{"formula": "MnAlGe (tetragonal)", "source": "experimental", "saturation magnetisation [T]": 0.39}
{"formula": "Fe (Im-3m, bcc, very low temperature, small applied field)", "source": "experimental", "saturation magnetisation [T]": 2.14}
{"formula": "Dy (0 K)", "source": "experimental", "saturation magnetisation [T]": 3.833}
{"formula": "Ni (293 K)", "source": "experimental", "saturation magnetisation [T]": 0.621}
{"formula": "Sm1.6Gd0.4Co15Mn2 (from emu/g using estimated density, 15 kOe maximum field, 300 K)", "source": "experimental", "saturation magnetisation [T]": 0.982}
{"formula": "Er3Fe4.3Ga0.7O12 (film, garnet)", "source": "experimental", "saturation magnetisation [T]": 0.0132}
{"formula": "Y3Fe4.75Sc0.25O12 (film, garnet, epitaxial on (111) GGG, nominal composition)", "source": "experimental", "saturation magnetisation [T]": 0.178}
{"formula": "Ni", "source": "experimental", "saturation magnetisation [T]": 0.611}
{"formula": "Fe0.65Co0.35 (bcc, 298 K)", "source": "experimental", "saturation magnetisation [T]": 2.45}
{"formula": "NiFe2O4 (298 K)", "source": "experimental", "saturation magnetisation [T]": 0.3}
{"formula": "Gd2Co17 (R-3m, Th2Zn17 type)", "source": "experimental", "saturation magnetisation [T]": 0.754}
{"formula": "Ba0.55Pb0.41Fe12O19 (film, M-type hexaferrite, sputtered on sapphire, field perpendicular to film, 40 nm grains)", "source": "experimental", "saturation magnetisation [T]": 0.423}